Measured properties

[experimental] Ni3B7O13I (boracite, approximate): ferroelectric Curie temperature = 60 K
[experimental] Zn0.7Li0.02Mg0.28O (ceramic): ferroelectric Curie temperature = 360 K
[experimental] Pb(TaO3)2 (ceramic, orthorhombic): ferroelectric Curie temperature = 513 K
[experimental] BaTiO3 (perovskite, cubic to tetragonal on cooling): ferroelectric Curie temperature = 403 K
[experimental] BiMn3Cr4O12 (A-site-ordered perovskite): ferroelectric Curie temperature = 135 K
[experimental] KNbO3: ferroelectric Curie temperature = 691 K
[experimental] Cr2BeO4: ferroelectric Curie temperature = 28 K
[experimental] Ni3B7O13I (boracite, simultaneous with magnetic ordering): ferroelectric Curie temperature = 61.5 K
[experimental] NaNO2: ferroelectric Curie temperature = 437.1 K
[experimental] KH2PO4: ferroelectric Curie temperature = 122.58 K
[experimental] BiFeO3 (perovskite): ferroelectric Curie temperature = 1143 K
[experimental] BiFeO3 (R3c, rhombohedral perovskite, approximate): ferroelectric Curie temperature = 1100 K
[experimental] LuFeO3 (P63cm, film, hexagonal, metastable film on Al2O3(001)): ferroelectric Curie temperature = 1050 K
[experimental] K3Fe5F15 (Pba2): ferroelectric Curie temperature = 490 K
[experimental] PbBi2Ta2O9 (ceramic, orthorhombic): ferroelectric Curie temperature = 703 K
[experimental] Bi4Ti3O12 (approximate): ferroelectric Curie temperature = 948 K